Experimental results

Q: What Vickers hardness has been measured for Cr7C3 (approximate, bulk or coating)?
A: 1600 kgf/mm².

Task: give the experimental result for TiN (Fm-3m, film, NaCl type, 10 g load).
Answer: Vickers hardness 2200 kgf/mm²

Q: What Vickers hardness has been measured for Ti85Si15 (amorphous, melt-quenched amorphous alloy)?
A: 510 kgf/mm².

Task: give the experimental result for Ti (polycrystal, microcrystalline).
Answer: Vickers hardness 250 kgf/mm²

Q: What Vickers hardness has been measured for SiO2 (amorphous, fused silica)?
A: 540 kgf/mm².

Task: give the experimental result for TaB2 (microhardness, load-dependent, approximate guide value).
Answer: Vickers hardness 2600 kgf/mm²

Q: What Vickers hardness has been measured for TiC (298 K)?
A: 1840 kgf/mm².

Q: What Vickers hardness has been measured for ZrRh3 (annealed 7 h at 1000 C, 74.85 at% Rh, 298 K)?
A: 225 kgf/mm².